Task: give the experimental result for VC (polycrystal, load 80-100 g, 10 s; hot-pressed and annealed).
Answer: microindentation hardness 2190 kgf/mm²